{"formula": "Ni3P (298 K)", "source": "experimental", "standard entropy [J/(mol K)]": 106.3}
{"formula": "MnCl2(H2O)2 (monoclinic)", "source": "experimental", "standard entropy [J/(mol K)]": 218.8}